- CdSb (for Sb-Sb): bond length (experimental) 2.81 Å
- Li2SiO3 (Cmc21, bridging oxygen, for Si-O): bond length (experimental) 1.677 Å
- KCl (face-centered cubic alkali halide, for K-Cl): bond length (experimental) 3.14 Å
- SbOF (Pnma, L-SbOF, for Sb-O): bond length (experimental) 1.991 Å
- OsO2 (rutile type, four of the six M-X bonds, for Os-O): bond length (experimental) 2.006 Å
- K2Pt(CN)4Cl0.32(H2O)3 (Pt-Pt spacing along chain, for Pt-Pt): bond length (experimental) 2.88 Å
- MnBi (P63/mmc, low-temperature phase, NiAs type, for Mn-Mn): bond length (experimental) 3.05 Å
- VSe2O6 (terminal O, for Se-O): bond length (experimental) 1.69 Å
- Cd(OH)2 (CdX2 type (layered), for Cd-O): bond length (experimental) 2.314 Å
- Tm (for Tm-Tm): bond length (experimental) 3.453 Å
- Ba3Al3P5 (R-3c, Ba1-P2 bond, shortest of three, for Ba-P): bond length (experimental) 3.15 Å
- P2O5 (amorphous, bridging bonds, for P-O): bond length (experimental) 1.581 Å